Laboratory data

| formula | diffusion prefactor D0 [cm²/s], measured |
|---|---|
| H2O (ice, self-diffusion, for H2O) | 10 |